Researchers measured Zn (heat of atomization at 298 K, 298 K) and found that its cohesive energy is 125 kJ/mol.
Researchers measured NH4NO3 (solid, enthalpy of atomisation at 298.15 K, 298.15 K) and found that its cohesive energy is 2929.1 kJ/mol.
When Au (sublimation energy at 25 C, 298 K) is measured, the cohesive energy is 344.3 kJ/mol.
Researchers measured Ca (enthalpy of atomisation at 298.15 K, 298.15 K) and found that its cohesive energy is 177.8 kJ/mol.
When Mn (standard enthalpy of atomization) is measured, the cohesive energy is 283.3 kJ/mol.
Researchers measured CaS and found that its cohesive energy is 925 kJ/mol.
Researchers measured Se (0 K) and found that its cohesive energy is 237 kJ/mol.
When NiS is measured, the cohesive energy is 797 kJ/mol.
Researchers measured Ni (Fm-3m, fcc, sublimation enthalpy at 298 K, 298 K) and found that its cohesive energy is 429.7 kJ/mol.
When Ir (atomisation enthalpy at 298.15 K, 298 K) is measured, the cohesive energy is 665.3 kJ/mol.
When Hg (solid, sublimation enthalpy at melting point, not 0 K, 234.288 K) is measured, the cohesive energy is 64.178 kJ/mol.
Researchers measured Mo (enthalpy of atomization at 298.15 K, 298.15 K) and found that its cohesive energy is 658.1 kJ/mol.